According to lab measurements, SnO2 (tetragonal, nearly stoichiometric, listed as fundamental bandgap, in the basal plane, 298 K) has an optical gap of 3.6 eV.
According to lab measurements, CdS (film, substrate at 120 C or higher) has an optical gap of 2.4 eV.
In the laboratory, BiSeBr (E parallel to c, along c) shows an optical gap of 1.5 eV.
According to lab measurements, CdO (film, direct, chemical bath deposited, annealed at 400 C for 1 h, UV-VIS absorption Tauc plot) has an optical gap of 2.0 eV.
According to lab measurements, MoSe2 (indirect, bulk) has an optical gap of 1.1 eV.
According to lab measurements, C (amorphous, film, a-C, sputtered at 50 W, reflectance and transmittance) has an optical gap of 0.5 eV.
According to lab measurements, Sb2Se3 (Pnma, orthorhombic, optical absorption, 300 K) has an optical gap of 1.2 eV.
In the laboratory, CuInSe2 (film, chalcopyrite, direct allowed transitions, p-type polycrystalline film, approximate, optical absorption) shows an optical gap of 1.0 eV.
According to lab measurements, ZnPS3 has an optical gap of 3.4 eV.
According to lab measurements, CuInSe2 (film, bulk of device-grade film) has an optical gap of 1.0 eV.
According to lab measurements, CdTe (film, cubic, as-deposited, 100 ppm I in bath, optical absorption, 298 K) has an optical gap of 1.6 eV.
According to lab measurements, BiCuSe0.98Te0.02O (polycrystal, optical absorption, 298 K) has an optical gap of 0.8 eV.
In the laboratory, IrP2 (298 K) shows an optical gap of 1.1 eV.
In the laboratory, CsAu (Pm-3m, CsCl type, 298 K) shows an optical gap of 2.6 eV.
According to lab measurements, As2S3 (amorphous, glass, approximate) has an optical gap of 2.4 eV.
According to lab measurements, CuCrO2 (film, 2e+19 carriers per cm³, Mg-doped, p-type, 298 K) has an optical gap of 3.1 eV.
In the laboratory, Cu2O (film, direct, electrodeposited, optical absorption) shows an optical gap of 2.0 eV.
In the laboratory, Si (amorphous, approximate value; a-Si containing hydrogen, Tauc plot) shows an optical gap of 1.7 eV.
In the laboratory, LaCuOSe (film, 150 nm film) shows an optical gap of 2.8 eV.
According to lab measurements, SnS (film, orthorhombic, indirect, chemical bath deposited at 40 °C, 17 h) has an optical gap of 1.1 eV.
In the laboratory, SnS2 (nanosheets, diffuse reflectance and PL) shows an optical gap of 2.2 eV.
In the laboratory, LaCrO3 (Pnma, orthorhombic, optical measurement) shows an optical gap of 3.4 eV.
In the laboratory, ZnO (film, Al-doped, sputtered in pure Ar (oxygen series), Tauc plot) shows an optical gap of 3.2 eV.
In the laboratory, ZnS (F-43m, zincblende) shows an optical gap of 3.5 eV.
According to lab measurements, TiO2 (film, anatase, optical transmission) has an optical gap of 3.4 eV.
According to lab measurements, AlN (film, pulsed laser deposited) has an optical gap of 5.7 eV.
According to lab measurements, SnWO4 (powder, β, microcubes) has an optical gap of 2.9 eV.
In the laboratory, SnS (film, cubic, In-doped, chemical bath deposited) shows an optical gap of 1.6 eV.
According to lab measurements, Cd0.4Zn0.6Te (F-43m, film, zincblende, direct, thermally evaporated, annealed at 400 C in Ar, UV-VIS-NIR spectroscopy) has an optical gap of 1.7 eV.
In the laboratory, Zn2TiO4 (powder, cubic inverse spinel, direct Tauc plot, phase assigned within multiphase powder, diffuse reflectance Tauc plot) shows an optical gap of 3.6 eV.
According to lab measurements, Ba0.85Ca0.15Zr0.1Ti0.9O3 (ceramic, UV-visible) has an optical gap of 3.1 eV.
According to lab measurements, CdS (film, In-doped, spray-deposited at 490 °C, optical transmittance) has an optical gap of 2.4 eV.